By experiment, one obtains for Ba1.14Mo8O16 (triclinic, Mo(1)-Mo(2'), regular clusters, for Mo-Mo) a bond length of 2.578 Å. Measurements on In2Si2O7 (Fd-3m, pyrochlore-type, six equal Si-O in SiO6 octahedron, for Si-O) yield a bond length of 1.8 Å. Measurements on (NH4)4P4O12 (Cmce, P(2)-O(4), bridging oxygen, for P-O) yield a bond length of 1.6 Å. Measurements on CsCaF3 (perovskite, for Cs-F) yield a bond length of 3.2 Å.